Mg (P63/mmc, hcp, 293 to 573 K) by measurement -> linear thermal expansion coefficient 28.3 10⁻⁶/K
Mn (polycrystal, gamma, 203 to 273 K) by measurement -> linear thermal expansion coefficient 13.6 10⁻⁶/K
Al2O3 (ceramic, 99% Al2O3) by measurement -> linear thermal expansion coefficient 7.4 10⁻⁶/K
Be (along c, 113 to 133 K) by measurement -> linear thermal expansion coefficient 1.57 10⁻⁶/K
Zr (Hf content below 0.01%, along c, 473 K) by measurement -> linear thermal expansion coefficient 8.923 10⁻⁶/K
SiO2 (α-quartz, along c) by measurement -> linear thermal expansion coefficient 6.88 10⁻⁶/K
Nb (mean linear, 273 to 373 K) by measurement -> linear thermal expansion coefficient 7.2 10⁻⁶/K
Mo by measurement -> linear thermal expansion coefficient 5.9 10⁻⁶/K
TiO2 (tetragonal, in the basal plane, 293 to 1073 K) by measurement -> linear thermal expansion coefficient 8.1 10⁻⁶/K
Fe (473 K) by measurement -> linear thermal expansion coefficient 13.4 10⁻⁶/K
LaCoO3 (298 K) by measurement -> linear thermal expansion coefficient 22.3 10⁻⁶/K
Cu (Fm-3m, fcc, 298 to 1273 K) by measurement -> linear thermal expansion coefficient 21.5 10⁻⁶/K
Na (75 K) by measurement -> linear thermal expansion coefficient 35 10⁻⁶/K
Al0.9964Zr0.0036 (polycrystal, rapidly quenched foil, 1.2 wt% Zr, 573 K) by measurement -> linear thermal expansion coefficient 24.32 10⁻⁶/K
Cu (polycrystal, cold-rolled, 293 to 473 K) by measurement -> linear thermal expansion coefficient 17.3 10⁻⁶/K
Mo (bcc, room temperature or 0-100 C mean) by measurement -> linear thermal expansion coefficient 4.9 10⁻⁶/K